Researchers measured YbVO3 (for Yb, 4.2 K) and found that its hyperfine field is 738 kOe.

Researchers measured Fe2O3 (R-3c, hematite, for Fe, 300 K) and found that its hyperfine field is 516 kOe.

Researchers measured YBa2(Cu0.91Fe0.09)3O6.1 (Cu(2) site, for Fe, 4.1 K) and found that its hyperfine field is 514 kOe.

When Fe3O4 (powder, magnetite, spinel, B site, prepared from ferrous chloride, for Fe) is measured, the hyperfine field is 455 kOe.

When Ca0.1Gd2.9Sn0.1Fe4.9O12 (garnet, octahedral a site, for Sn, 290 K) is measured, the hyperfine field is 163 kOe.

Researchers measured LuFeO3 (orthoferrite, extrapolated to 0 K, for Fe) and found that its hyperfine field is 545.5 kOe.

Researchers measured Mn0.84Fe2.16O4 (for Fe) and found that its hyperfine field is 468 kOe.

When Fe0.65Mn0.35 (polycrystal, γ, dilute 119Sn impurity, average field, approximate, for Sn, 0 K) is measured, the hyperfine field is 175 kOe.